Reported measurements

formula & method & Poisson's ratio \\
\hline
SiC (F-43m, polycrystal, beta, CVD, 298 K) & experiment & 0.21 \\
CeB6 (from elastic constants, c12/(c11+c12), along [100], 200 K) & experiment & 0.033 \\
Ce (polycrystal, 298 K) & experiment & 0.25 \\
KCl (Fm-3m, polycrystal, NaCl structure, Voigt-Reuss-Hill average of single-crystal constants, 298 K) & experiment & 0.278 \\
Fe (Im-3m, bcc, -S12/S11 from single-crystal compliances, along [100]) & experiment & 0.36 \\
TiN (298 K) & experiment & 0.23 \\
Si3N4 (ceramic, temperature-independent in fit to experimental data) & experiment & 0.24 \\
Pt (polycrystal, annealed, 296 K) & experiment & 0.38 \\
Pt (Fm-3m, fcc) & experiment & 0.395 \\
Al2O3 (film, thermally grown oxide on bond coat) & experiment & 0.22 \\
MoSi2 (I4/mmm, tetragonal, about 95% dense, 5.966 g/cc, 298 K) & experiment & 0.165 \\
Ho (P63/mmc, hcp, 300 K) & experiment & 0.231 \\
(K0.475Na0.475Li0.05)(Nb0.92Ta0.05Sb0.03)O3 (ceramic, poled, with 0.4 wt% CeO2 and 0.4 wt% MnO2 added) & experiment & 0.39 \\
Al2O3 (film) & experiment & 0.22 \\
Ge (n-type, along [111], 298 K) & experiment & 0.156 \\
Ti3SiC2 (312 MAX phase) & experiment & 0.2 \\